composition & method & effective paramagnetic moment [μB] \\
\hline
U0.9Gd0.1Ga2 (P6/mmm, AlB2 type, average over U and Gd atoms) & experiment & 3.4 \\
Mn(NH3)Cl2 (for Mn, 298 K) & experiment & 5.74 \\
Dy2(SO4)3(H2O)8 (for Dy) & experiment & 10.3 \\
MnSO4 (for Mn) & experiment & 5.89 \\
TmSe0.6Te0.4 (for Tm) & experiment & 4.56 \\
FeBr2 (for Fe) & experiment & 5.62 \\
UPd2Al3 (high-temperature Curie-Weiss fit, for U, in the basal plane) & experiment & 3.6 \\
K3Mn(CN)6 (for Mn, 90 K) & experiment & 3.31 \\
Pr (polycrystal, for Pr) & experiment & 3.41 \\
(NH4)2Co(SO4)2(H2O)6 (for Co) & experiment & 5 \\
Br2Sb3F16 (per Br2+ cation, not per Br atom, for Br) & experiment & 1.6 \\
CeRh2Sn2 (for Ce) & experiment & 2.53 \\